| Crystal | Band gap (eV) |
|---|---|
| Tl₂GeTe₅ | 0.17 |
| Ge₂Zr | 0 |
| Li₄GeS₄ | 4.13 |
| AgGaGe₂Se₆ | 2.15 |
| ZnGeAs₂ | 1.15 |
| Cu₂BaGeSe₄ | 1.88 |